Experimental results

[experimental] Al2O3 (1s, for O): core-level binding energy = 530.6 eV
[experimental] Yb(IO3)3 (4d5/2, for Yb): core-level binding energy = 188.9 eV
[experimental] SiO2 (1s, for O): core-level binding energy = 531.7 eV
[experimental] TiO2 (film, 2p3/2, component in anodic oxide coating on Ti-Ag, for Ti): core-level binding energy = 458.7 eV
[experimental] Nd (4p3/2, for Nd): core-level binding energy = 225 eV
[experimental] Zn (3p1/2, relative to Fermi level, for Zn): core-level binding energy = 91.4 eV
[experimental] Sc (3p1/2, for Sc): core-level binding energy = 28.3 eV
[experimental] GeO2 (2p3/2, for Ge): core-level binding energy = 1220.4 eV